Measured properties

Researchers measured Gd (P63/mmc, hcp) and found that its Curie temperature is 293 K.
When Ni2MnGa0.7Fe0.3 (first-order magnetostructural transition, coincides with martensitic transition, mean of cooling and heating) is measured, the Curie temperature is 402 K.
When Ni48.4Mn29.4Ga22.2 is measured, the Curie temperature is 333 K.
Researchers measured CuFe2O4 (approximate) and found that its Curie temperature is 723 K.
Researchers measured Eu3Fe5O12 (Ia-3d, garnet) and found that its Curie temperature is 565 K.
Researchers measured Cs0.5Rb0.5CoF3 (6H hexagonal perovskite) and found that its Curie temperature is 62 K.
When Ce0.8Pr0.2Al2 (in 19 kOe field) is measured, the Curie temperature is 11 K.
When EuO (stoichiometric) is measured, the Curie temperature is 70 K.
Researchers measured CuCr2Te4 and found that its Curie temperature is 345 K.
Researchers measured MgFe2O4 (spinel) and found that its Curie temperature is 710 K.
Researchers measured La0.7Ca0.06Ba0.24MnO3 and found that its Curie temperature is 320 K.
Researchers measured Fe3Si (Fm-3m, D03) and found that its Curie temperature is 790 K.
When NpAl3 (Pm-3m, powder, AuCu3 type) is measured, the Curie temperature is 62 K.
Researchers measured Mn3O4 (along [100]) and found that its Curie temperature is 41 K.
When HoMo6S8 (Chevrel phase, oscillatory ferromagnetic order) is measured, the Curie temperature is 0.75 K.
When BaFe12O19 (hexaferrite) is measured, the Curie temperature is 725 K.
Researchers measured Rb2CuF4 and found that its Curie temperature is 6 K.
Researchers measured Ni2MnIn (Heusler) and found that its Curie temperature is 323 K.
Researchers measured ErFe7Mn5 (I4/mmm, ThMn12 type, in 50 Oe) and found that its Curie temperature is 22 K.
When Sm2Fe17N3 (R-3m, Th2Zn17 type) is measured, the Curie temperature is 782 K.
Researchers measured Pr2Fe17 (R-3m, Th2Zn17 type) and found that its Curie temperature is 283 K.
Researchers measured LiFeNi3TeO8 (orthorhombic spinel-derived, magnetic sextet fully gone; transition spread over 142-218 K) and found that its Curie temperature is 218 K.
Researchers measured Er0.333Fe0.334Al0.333 and found that its Curie temperature is 56 K.
Researchers measured LaFe10.4Si2.6 and found that its Curie temperature is 250 K.
When MnFe2O4 (Fd-3m, polycrystal, spinel) is measured, the Curie temperature is 561 K.
When Zn0.2976Ni0.6170Cu0.1005Fe1.9899O4 (Fd-3m, spinel) is measured, the Curie temperature is 683 K.
Researchers measured La0.85Na0.15MnO3 (polycrystal, rhombohedral, at 1 kOe) and found that its Curie temperature is 313 K.
Researchers measured EuB6 (approximate value) and found that its Curie temperature is 12 K.
Researchers measured CoCr2O4 and found that its Curie temperature is 97 K.
When Co is measured, the Curie temperature is 1380 K.
When Fe2MnSi (Fm-3m, L2_1, second magnetic transition at 69 K) is measured, the Curie temperature is 214 K.
When Tl2Mn2O7 (α-pyrochlore) is measured, the Curie temperature is 142 K.